| compound | cohesive energy [kJ/mol], measured |
|---|---|
| Dy (heat of sublimation) | 298 |
| C (standard enthalpy of atomization of the solid) | 717 |
| Tb (atomization enthalpy at 298 K, not 0 K, 298 K) | 389 |
| Al (sublimation enthalpy at 298.15 K, 298 K) | 326 |